Reported measurements

| composition | unit cell, measured |
|---|---|
| Ca4Al6(SO4)O12 (I4132, ye'elimite) | a = 18.39 Å |
| Cu31Sn8 (Fm-3m, γ, fcc) | a = 6.12 Å |
| PbO (litharge) | a = 3.98 Å, c = 5.02 Å |
| Pa (I4/mmm, body-centred tetragonal, 291 K) | c = 3.24 Å |
| LaSrNiO4 (I4/mmm, powder, K2NiF4 type) | a = 3.82 Å, c = 12.42 Å |
| GdCo2B2 (I4/mmm, polycrystal, body-centred tetragonal) | a = 3.58 Å, c = 9.54 Å |
| LaCa4(PO4)3O (P63, powder, apatite type) | a = 9.46 Å, c = 6.92 Å |
| Al (polycrystal, recrystallised wire, 298 K) | a = 4.05 Å |